composition, source, unit cell
"LaNi4B (superstructure, a = 6a0, 298 K)", measured, "a = 30.71 Å, c = 7 Å"
Li2SiO3, measured, "a = 9.36 Å, b = 5.39 Å, c = 4.67 Å"
"LaCrO3 (perovskite, pseudocubic cell)", measured, a = 3.9 Å
"K0.88Na0.11Ba0.01Al1.01Si2.99O8 (intermediate microcline, unstrained alkali feldspar, triclinic cell)", measured, "a = 8.55 Å, b = 12.97 Å, c = 7.21 Å"
Y2Fe14B (tetragonal), measured, "a = 8.76 Å, c = 12 Å"
Ca2SiB5O9(OH)5 (howlite), measured, "a = 12.78 Å, b = 9.33 Å, c = 8.6 Å"
Hf2SnC (211 MAX phase), measured, "a = 3.32 Å, c = 14.39 Å"
"Ba2ErSbO6 (Fm-3m, cubic double perovskite)", measured, a = 8.39 Å
UGe2 (orthorhombic), measured, "a = 4.01 Å, b = 15.09 Å, c = 4.09 Å"
"K4Fe(CN)6(H2O)3 (monoclinic, phase II, 183 K)", measured, "a = 9.35 Å, b = 16.7 Å, c = 9.37 Å"
Ni3N (hexagonal), measured, "a = 2.67 Å, c = 4.29 Å"
NdBr3, measured, b = 12.63 Å